Experimental results

Fe2.28Mg0.63Ca0.09Al2Si3O12 (Ia-3d, garnet, polarised along [001], along [110]) by measurement -> transverse speed of sound 4.7 km/s